Reported measurements

composition, source, monoclinic angle β [°]
CaBe2P2O8 (hurlbutite), experimental, 90
K4(UO2)(CO3)2(O2)(H2O), experimental, 92